## Mg1.86Fe0.14SiO4 (Pnma, olivine, 298 K)
Measured results
density: 3.3 g/cm³

## Sr2NiTeO6 (C2/m, powder, monoclinic double perovskite, X-ray density, nanocrystalline, 77 nm crystallites, 292 K)
Measured results
density: 6.2 g/cm³

## CsRhPdF6 (cubic)
Measured results
density: 5 g/cm³

## Na2B4O7(H2O)5 (hexagonal, 298 K)
Measured results
density: 1.9 g/cm³

## Cu2BaGeSe4 (trigonal, from X-ray cell)
Measured results
density: 5.5 g/cm³

## InP (300 K)
Measured results
density: 4.8 g/cm³

## MgAlBO4 (sinhalite, golden-brown natural gem, lowest values found)
Measured results
density: 3.5 g/cm³

## Ca2(B(OH)4)(AsO4) (I-4, cahnite, measured specific gravity)
Measured results
density: 3.2 g/cm³

## CaAl2Si2O8 (anorthite, theoretical density)
Measured results
density: 2.8 g/cm³

## Zr (hcp, 288 K)
Measured results
density: 6.5 g/cm³

## CoCO3
Measured results
density: 4 g/cm³

## NaCl (293 K)
Measured results
density: 2.2 g/cm³

## HgCl2
Measured results
density: 5.5 g/cm³

## Sm (293 K)
Measured results
density: 7.5 g/cm³

## PbFe(AsO4)(OH) (gabrielsonite, measured specific gravity)
Measured results
density: 6.7 g/cm³

## Sb (specific gravity relative to water)
Measured results
density: 6.7 g/cm³